Laboratory data

As measured, Mn1.5Ga (P4/mmm, film, L1_0, on GaAs (001), 300 K) is found to have a saturation magnetisation of 0.578 T.
As measured, CuFe2O4 (298 K) is found to have a saturation magnetisation of 0.17 T.